Experimental results

| compound | unit cell, lab-measured |
|---|---|
| W (bcc, 293 K) | a = 3.16 Å |
| MgAg (Pm-3m, B2) | a = 3.32 Å |
| PuRu2 (Fd-3m, Cu2Mg type, Pu-rich) | a = 7.48 Å |
| YCr0.75Re0.25B4 (298 K) | a = 5.94 Å, b = 11.49 Å, c = 3.5 Å |
| IrTe3 (Pa-3, C2) | a = 6.41 Å |
| (Lu0.8Ce0.2)2Fe17 (P63/mmc, Th2Ni17 type) | a = 8.42 Å, c = 8.27 Å |
| Mn2Mo3O8 (P63mc, Zn2Mo3O8 type, hexagonal) | a = 5.8 Å |
| Sr(ClO2)2 (powder, pseudocubic cell) | a = 5.97 Å |